compound	unit cell (lab-measured)
Zr2AlC (P63/mmc)	a = 3.32 Å, c = 14.56 Å
LaSrCo0.5Fe0.5O3.942 (I4/mmm, powder, Ruddlesden-Popper n=1, pO2 = 0.1 atm, 967 K)	a = 3.87 Å, c = 12.84 Å
CuZn2AlSe4 (F-43m, sphalerite)	a = 5.62 Å
Bi0.75Sr0.25MnO3 (powder, perovskite)	a = 5.5 Å, b = 7.77 Å, c = 5.54 Å
K4Nb6Cl18	a = 9.97 Å, b = 16.51 Å, c = 9.47 Å
Ba(Cu0.33Nb0.67)O3 (tetragonal perovskite)	a = 8.04 Å, c = 8.4 Å
IrCr3N (Pm-3m, cubic antiperovskite)	a = 3.84 Å
NaB3O3(OH)4 (ameghinite)	a = 18.43 Å, b = 9.88 Å, c = 6.33 Å
Mn (cubic)	a = 8.93 Å
Ti2AlN (hexagonal H phase)	a = 2.99 Å
Ni56.9P2.3Sn40.9 (P63/mmc, InNi2 type, Ni3Sn2 HT, composition from EDX/WDS, annealed at 700 °C, in multiphase sample)	a = 4.05 Å, c = 5.15 Å
MgSiO3 (powder, orthorhombic perovskite, quenched from high pressure, multiphase sample, measured at ambient pressure)	c = 6.92 Å
ThMn2Si2 (I4/mmm, ThCu2Si2 type, 600 K)	a = 4.04 Å, c = 10.53 Å
AgNO2 (orthorhombic F5_12)	a = 3.53 Å, b = 6.17 Å, c = 5.18 Å
HoNi4B (P6/mmm, 298 K)	a = 4.97 Å
Sm2S3 (I-43d, Th3P4 type)	a = 8.45 Å
FePt (P4/mmm, polycrystal, L1_0, phase in Fe65Pt15Zr3B17 ribbon annealed at 700 C)	a = 3.85 Å, c = 3.71 Å
Gd4Fe2As2Te0.90O4 (I4/mmm, 42214 type)	a = 3.94 Å, c = 29.37 Å
Np (α, Pmcn setting)	a = 4.72 Å, b = 4.89 Å
AgGaGe5Se12 (orthorhombic γ-phase)	c = 7.14 Å
Cs2S5 (orthorhombic)	a = 7.15 Å, b = 18.49 Å, c = 6.78 Å
Ba(Mg0.5Re0.5)O3 (Fm-3m, (NH4)3FeF6 type)	a = 8.08 Å
V2PC	a = 3.08 Å, c = 10.91 Å
Cu3As (I-43d, α-domeykite)	a = 9.62 Å